Measured properties

- ZnTe (298 K): band gap (lab-measured) 2.26 eV